Laboratory data

- Gd: Young's modulus (experimental) 56.3 GPa
- Th (fcc): Young's modulus (experimental) 73.1 GPa
- InP (F-43m, zincblende, any direction within (111) plane, derived from measured elastic constants, 300 K): Young's modulus (experimental) 92 GPa
- InSb (along [110]): Young's modulus (experimental) 66 GPa